Nb0.1Ti0.9 is a metal ($E_g$ = 0 eV). Nb₄N₃ is a metal, with no gap. The gap of Nb₃Pb is 0 eV, as it is metallic. Take the gap of PbBi₂Nb₂O₉ to be around 2.88 eV. The gap of CsLa₂Ti₂NbO₁₀ is 3.85 eV. Nb₂B₅ is a metal ($E_g$ = 0 eV).